Reported measurements

PbMoO4 (at 589 nm, wulfenite) | lab-measured | birefringence 0.12
NH4H2PO4 (at 589 nm, negative uniaxial) | lab-measured | birefringence 0.045
SiO2 (at 200 nm, quartz) | lab-measured | birefringence 0.013
Zn4Si2O7(OH)2(H2O) (at 589 nm, hemimorphite) | lab-measured | birefringence 0.02
CaAl4O7 (at 589 nm, monoclinic) | lab-measured | birefringence 0.035
KAlSi3O8 (microcline, average value for the natural mineral) | lab-measured | birefringence 0.007
Na2SO4(H2O)10 (at 589 nm, mirabilite) | lab-measured | birefringence 0.004
CuAl6(PO4)4(OH)8(H2O)5 (at 589 nm, turquoise) | lab-measured | birefringence 0.04
CaSO4 (at 589 nm, anhydrite, gamma minus alpha) | lab-measured | birefringence 0.044
TiO2 (Pbca, at 589 nm, brookite) | lab-measured | birefringence 0.12
As2S3 (at 589 nm, orpiment) | lab-measured | birefringence 0.6
Cs2Cd(SO4)2(H2O)6 (at 589 nm, monoclinic Tutton's salt) | lab-measured | birefringence 0.0087
MgB3O3(OH)5(H2O)5 (at 589 nm, kurnakovite) | lab-measured | birefringence 0.036
TiO2 (I41/amd, at 589 nm, anatase) | lab-measured | birefringence 0.073
Ca3Be2Si3O10(OH)2 (aminoffite) | lab-measured | birefringence 0.01
CdSe (P63mc, wurtzite, group birefringence of THz pulse, about 0.2-1.7 THz, ne > no) | lab-measured | birefringence 0.11
YVO4 (I41/amd, at 1300 nm, zircon type) | lab-measured | birefringence 0.21
Cu5(SiO3)4(OH)2 (at 589 nm, shattuckite) | lab-measured | birefringence 0.06
K4CdCl6 | lab-measured | birefringence 0.0001
SiO2 (at 643 nm, quartz) | lab-measured | birefringence 0.009
LiB3O5 (approximate) | lab-measured | birefringence 0.045
P2O5 (hexagonal) | lab-measured | birefringence 0.002
BaTeMo2O9 (at 499654 nm, α, orthorhombic, n_y - n_x (dielectric axes), at 0.6 THz) | lab-measured | birefringence 0.13
Al2O3 (at 400 nm, sapphire) | lab-measured | birefringence 0.0085
SrCO3 (Pnma, at 589 nm, strontianite, gamma minus alpha) | lab-measured | birefringence 0.15
CaB2Si2O8 (at 589 nm, danburite) | lab-measured | birefringence 0.005
Al2SiO5 (at 589 nm, sillimanite) | lab-measured | birefringence 0.019
BeO (at 589 nm, bromellite) | lab-measured | birefringence 0.015
CaAl2Si2O8 (at 589 nm, anorthite) | lab-measured | birefringence 0.012
Ba0.75Sr0.25Nb2O6 (at 632.8 nm, 298 K) | lab-measured | birefringence 0.055
SiC (at 589 nm) | lab-measured | birefringence 0.043
KN3 (at 589 nm, approximate value) | lab-measured | birefringence 0.14